Reported measurements

Measurements on Cr2O3 (constant oxygen pressure, for O) yield an activation energy of diffusion of 4.4 eV.